Values from experiment

UO2Br by measurement -> Curie-Weiss temperature -200 K
Co0.503Mg0.497Al2O4 (Fd-3m, spinel, sintered at 1100 C, quenched from 700 C) by measurement -> Curie-Weiss temperature -32 K
Dy (in the basal plane) by measurement -> Curie-Weiss temperature 169 K
UCo2Zn20 by measurement -> Curie-Weiss temperature -63 K
Mn11Si19 (tetragonal) by measurement -> Curie-Weiss temperature 38 K
ErNi2Si2 by measurement -> Curie-Weiss temperature 4 K
CrCl3 (perpendicular component) by measurement -> Curie-Weiss temperature 29 K
GdAl3 by measurement -> Curie-Weiss temperature -99.5 K
CeRu4Sn6 (high-temperature Curie-Weiss fit, field 0.4 T, in the basal plane) by measurement -> Curie-Weiss temperature -155 K
Fe4(Fe(CN)6)3(H2O)14.5 by measurement -> Curie-Weiss temperature 14.7 K
CeIr4B4 (P42/n, NdCo4B4 type) by measurement -> Curie-Weiss temperature -16 K
PrB6 by measurement -> Curie-Weiss temperature -41 K
RbO3 by measurement -> Curie-Weiss temperature -23 K
Rb2NaPdF6 by measurement -> Curie-Weiss temperature -10 K
Na4Ir3O8 by measurement -> Curie-Weiss temperature -650 K
TmN (Fm-3m, ceramic, B1, sintered powder) by measurement -> Curie-Weiss temperature 0 K